As measured, MgSiO3 (Pnma, bridgmanite, isothermal, K0' = 4.09) is found to have a bulk modulus of 256.7 GPa.
As measured, LiBr is found to have a bulk modulus of 23.5 GPa.
As measured, U (298 K) is found to have a bulk modulus of 111 GPa.
As measured, Mg3Si4O10(OH)2 (talc) is found to have a bulk modulus of 41 GPa.
As measured, Ca48Mg27Cu25 (amorphous) is found to have a bulk modulus of 18.8 GPa.
Ho (hcp) was studied experimentally, and its bulk modulus equals 40.8 GPa.
As measured, As2O3 (amorphous) is found to have a bulk modulus of 10.9 GPa.
Pb (polycrystal, annealed, commercial purity) was studied experimentally, and its bulk modulus equals 46 GPa.
Au was studied experimentally, and its bulk modulus equals 167 GPa.
As measured, InSb is found to have a bulk modulus of 46.2 GPa.
As measured, BaO (Fm-3m, rock salt, adiabatic, Hill average of single-crystal constants, 298 K) is found to have a bulk modulus of 75.4 GPa.
As measured, Sr3AlSb3 is found to have a bulk modulus of 34.2 GPa.
Co (P63/mmc, hcp, extrapolated to 0 K, 0 K) was studied experimentally, and its bulk modulus equals 196 GPa.
As measured, Al (approximate rounded value) is found to have a bulk modulus of 75 GPa.
As measured, KF (Fm-3m, NaCl structure, 298 K) is found to have a bulk modulus of 31.6 GPa.
BaO (8-coordinate, high-pressure phase) was studied experimentally, and its bulk modulus equals 33.2 GPa.